compound & method & transition pressure [GPa] \\
\hline
NaClO4 (I, to II, 323 K) & experiment & 2.19 \\
K8Si46 (clathrate, to amorphous phase, irreversible) & experiment & 32 \\
RbF (Fm-3m, NaCl type, to CsCl type) & experiment & 3 \\
FeS (Pnma, MnP type, to monoclinic FeS III, 298 K) & experiment & 6.7 \\
Cs (Cs IV (tetragonal), to orthorhombic Cs V (Cmca)) & experiment & 10 \\
NaVO3 (α, approximate, to octahedrally coordinated phase, probably LiNbO3 structure) & experiment & 7 \\
GaN (ZnS type, to NaCl or NiAs type, coordination 4 to 6) & experiment & 48 \\
ZnS (to metallic state) & experiment & 14.7 \\